| composition | Schottky barrier for holes [eV], measured |
|---|---|
| Si (Fermi level above valence maximum at interface, from Schottky barrier data, with Al) | 0.4 |
| AlSb (excess group-V element expected at interface, with Au) | 0.54 |
| CuInSe2 (p-type, with Mo) | 0.8 |
| InP ((100) face, p-type, chemically etched surface, with Ag, 300 K) | 0.79 |
| Si (p-type, with TiSi2) | 0.51 |
| Si (p-type, thin PtSi film, detector array, with PtSi) | 0.26 |
| Si ((111) face, p-type, epitaxial type B, 7-fold interface, with NiSi2) | 0.33 |
| GaAs (p-type, with Au) | 0.52 |
| AlSb (with Au, 300 K) | 0.55 |
| Si (mechanically exfoliated graphene contact, p-type Si, approximate, with C, 298 K) | 0.45 |
| Si (p-type, with Mo) | 0.42 |
| GaAs (p-type, with Pb) | 0.52 |
| CdTe (with Pt) | 1.03 |
| Si ((111) face, p-type, not corrected for image-force lowering, with Au) | 0.29 |
| GaAs (p-type, vacuum-cleaved surface, with Au, 300 K) | 0.42 |
| Si (p-type Si, infrared detector diode, with CoSi2) | 0.44 |
| InP (Fermi level above valence maximum at interface, from Schottky barrier data, with Au) | 0.77 |
| HfO2 (film, monoclinic, insulator valence band edge below metal Fermi level, with TiN) | 3.7 |
| GaN (p-type, chemically cleaned, air-exposed, with Ni) | 2.4 |
| GaAs ((110) face, p-type, atomically clean surface, with Al, 300 K) | 0.5 |
| WSe2 (6 nm thick flake, extracted assuming 1.3 eV gap, with Ni) | 0.76 |
| SiC (P63mc, 6H, p-type, contact deposited at 900 C, with WC) | 1.81 |
| SiC (P63mc, (0001) face, 4H, p-type, contact annealed at 300 C, ideality factor 1.29, with Au) | 1.56 |
| Si (p-type, same on (111) and (100), with Cu) | 0.5 |
| Zn3P2 (film, p-type film Schottky diode, with Al) | 0.75 |
| GaAs (p-type, vacuum-cleaved surface, with Al, 300 K) | 0.63 |
| Ge (interface Fermi level above valence band maximum, with Al) | 0.18 |
| Si (p-type, lowest published value, with PtGeSi) | 0.05 |
| Si ((111) face, A-type epitaxial interface, with NiSi2) | 0.52 |
| GaAs (p-type, with Pd) | 0.485 |
| Si (with Ni, 300 K) | 0.51 |
| GaAs (with Au) | 0.52 |